Experimental results

Task: give the experimental result for Nb3Br8 (R-3m, β).
Answer: unit cell a = 7.08 Å, c = 38.98 Å

Q: What unit cell has been measured for Fe53Re47 (P42/mnm, sigma)?
A: a = 9.1 Å, c = 4.74 Å.

Q: What unit cell has been measured for Cu(NO3)2(H2O)6?
A: a = 5.91 Å, b = 7.77 Å, c = 5.43 Å.

Task: give the experimental result for ThRhSn (P-62m, Fe2P type).
Answer: unit cell a = 7.51 Å, c = 4.09 Å

Q: What unit cell has been measured for Mn3O4 (tetragonally distorted spinel)?
A: a = 8.13 Å, c = 9.43 Å.

Task: give the experimental result for NaPO3 (monoclinic).
Answer: unit cell a = 12.12 Å, b = 6.2 Å, c = 6.99 Å

Q: What unit cell has been measured for V2N (β, hexagonal ε-Fe2N type, at nitrogen-rich phase boundary)?
A: a = 4.91 Å, c = 4.54 Å.

Q: What unit cell has been measured for PbUO4?
A: a = 5.54 Å, b = 7.97 Å, c = 8.21 Å.

Task: give the experimental result for Ti0.022Au0.978 (Fm-3m, fcc).
Answer: unit cell a = 4.08 Å

Task: give the experimental result for Eu2O2SO4 (powder, orthorhombic).
Answer: unit cell a = 4.19 Å

Q: What unit cell has been measured for Fe (Im-3m, bcc, 298 K)?
A: a = 2.86 Å.

Task: give the experimental result for HoBC.
Answer: unit cell a = 3.38 Å, b = 13.7 Å, c = 3.59 Å